composition, source, unit cell
YOF (hexagonal), measured, c = 18.97 Å
"Mg3B7O13Cl (F-43c, cubic high-temperature boracite, high-temperature form)", measured, a = 12.1 Å
"GdSi1.7 (α-GdSi2 type, Si-deficient, nominal x about 0.3)", measured, "a = 4.083 Å, b = 4.004 Å, c = 13.429 Å"
"ZrS2 (P-3m1, CdI2 type)", measured, "a = 3.661 Å, c = 5.825 Å"
La(Mg0.5Ge0.5)O3 (perovskite type), measured, a = 3.9 Å
"TaC0.70 (Fm-3m, B1)", measured, a = 4.41 Å
"LuCo2.4Ga0.6 (P63/mmc, CeNi3 type)", measured, "a = 5.019 Å, c = 16.17 Å"
"TaO (Fm-3m, NaCl type)", measured, a = 4.422 Å
"Rb0.3Ta0.3W0.7O3 (P63/mcm, hexagonal tungsten bronze)", measured, "a = 7.342 Å, c = 7.715 Å"
"Am (Fm-3m, fcc)", measured, a = 4.89 Å
"Ca2SiO4 (P-3m1, powder, α, 1773 K)", measured, c = 7.307 Å
DyNiGa (TiNiSi type), measured, "a = 6.832 Å, b = 4.285 Å, c = 7.323 Å"
"Al2O3 (Fd-3m, σ, defect spinel)", measured, a = 7.948 Å
"Mg2Sm8(SiO4)6O2 (P63/m, apatite)", measured, "a = 9.38 Å, c = 6.8 Å"
CuInP2Se6 (trigonal), measured, a = 6.395 Å
SnNbSe3 (tetragonal), measured, "a = 4.21 Å, c = 24.54 Å"
"Hf (P63/mmc, hcp (A3))", measured, "a = 3.21 Å, c = 5.09 Å"
"Fe1.76Ge (P63/mmc, NiAs type)", measured, "a = 4.03 Å, c = 5.02 Å"
"Gd(OH)3 (P63/m, hexagonal)", measured, "a = 6.3 Å, c = 3.61 Å"
"NdCo12B6 (R-3m, SrNi12B6 type, 298 K)", measured, c = 7.475 Å
"Pb4Na6(SO4)6F2 (P63/m, apatite)", measured, "a = 9.63 Å, c = 7.11 Å"
"Ni50.4Mn29.4Ga20.2 (polycrystal, 7M martensite, microwire after ordering anneal, 298 K)", measured, "a = 4.26 Å, b = 5.5 Å, c = 42.15 Å"
"Al0.17Re0.83 (I-43m, A12 (α-Mn type))", measured, a = 9.6 Å
"Mg2Ti0.1Sn0.9O4 (Fd-3m, spinel)", measured, a = 8.628 Å